Reported measurements

- Hg2.82AsF6 (tetragonal): unit cell (measured) a = 7.55 Å
- Ni5Zn21 (Γ, cI52): unit cell (measured) a = 8.93 Å
- Fe1.91C0.09 (I4/mmm, martensite): unit cell (measured) a = 2.854 Å, c = 2.983 Å
- Cr (Im-3m, bcc, 298 K): unit cell (measured) a = 2.88 Å